- Ta (cubic, adiabatic, 298 K): elastic constant C44 (measured) 82 GPa